Values from experiment

- CaF2 (H center, from conductivity, for F): interstitial migration energy (experimental) 0.83 eV
- Si (neutral interstitial, for Si, 543 to 603 K): interstitial migration energy (experimental) 1.5 eV
- AgBr (approximate, collinear interstitialcy mechanism, for Ag): interstitial migration energy (experimental) 0.1 eV
- BaF2 (noncollinear interstitialcy, for F): interstitial migration energy (experimental) 0.76 eV
- W (bcc, self-interstitial, for W): interstitial migration energy (experimental) 0.054 eV
- AgBr (noncollinear interstitialcy motion, for Ag): interstitial migration energy (experimental) 0.28 eV
- CaF2 (Fm-3m, fluorite, for F): interstitial migration energy (experimental) 0.82 eV
- Fe (carbon interstitial migration, for C): interstitial migration energy (experimental) 0.86 eV